| compound | unit cell, lab-measured |
|---|---|
| Ca10(PO4)6CO3(H2O) (carbonate-apatite, hexagonal) | a = 9.436 Å, c = 6.883 Å |
| Be (Im-3m, β (bcc), phase stable above 1523 K) | a = 2.551 Å |
| GdMg (Pm-3m, CsCl type, 298 K) | a = 3.824 Å |
| CaZn13 (Fm-3c, NaZn13 type) | a = 12.15 Å |
| K7.4Ge45 (Pm-3n, powder, clathrate, Kr8(H2O)46 type) | a = 10.66 Å |
| Ce (Im-3m, δ, bcc, high-temperature phase) | a = 4.11 Å |
| HfSn (P213, FeSi type (B20)) | a = 5.594 Å |
| FeAsS (arsenopyrite, B21/d setting) | a = 9.51 Å, b = 5.65 Å, c = 6.42 Å |
| BaFe12O19 (P63/mmc, magnetoplumbite) | a = 5.888 Å, c = 23.22 Å |
| NiMn2.02O4.03 (Fd-3m, spinel) | a = 8.383 Å |
| Nd (α) | a = 3.658 Å, c = 11.799 Å |
| Cr0.875V0.125N (5 K) | a = 2.884 Å, b = 2.962 Å, c = 4.131 Å |